Laboratory data

SbCl3 | measured | heat of fusion 3.13 kcal/mol
LiCl | measured | heat of fusion 4.72 kcal/mol